Values from experiment

| formula | solid solubility [per cm³], measured |
|---|---|
| SiC (maximum, high temperature (about 2400 C), for Y) | 2e+16 |
| Si (intrinsic Si, for Co, 973 K) | 4e+11 |
| SiC (P63mc, 6H, at above 2500 C, for Y) | 9.5e+15 |
| Si (total As, exceeds electrically active concentration; read from graph, for As, 1223 K) | 1.33e+21 |
| Si (maximum, for Li) | 6.5e+19 |
| GaAs (maximum, p-type doping, for Ge) | 4e+19 |
| Si (approximate, read from solubility curve, for P, 1273 K) | 9e+20 |
| Ge (maximum, for P) | 1.8e+20 |
| GaP ((111)-oriented crystal, for Au, 1323 K) | 5e+14 |
| CdTe (maximum, at Cd pressure of congruent sublimation, for Tl, 1170 K) | 1e+18 |
| Si (read from best-fit curve to data, for Al, 1473 K) | 2e+19 |
| Si (maximum, for S) | 3e+16 |
| Si (for In, 1373 K) | 8e+16 |
| Ge (maximum, for Sb, 1073 K) | 1.1e+19 |
| SiC (P63mc, 6H, maximum, above 2500 C, for Ge) | 3e+20 |